Experiment gives CrSbO4 (P42/mnm, C4 (rutile) type) a unit cell of a = 4.59 Å, c = 3.05 Å.
Experiment gives Sn3Pb6Sb3FeS16 (potosiite, pseudo-tetragonal subcell, triclinic) a unit cell of c = 17.239 Å.
Experiment gives MgGeP2 (ZnS type, cubic) a unit cell of a = 5.652 Å.
Experiment gives HgAl2S4 (I-4) a unit cell of a = 5.48 Å, c = 10.2 Å.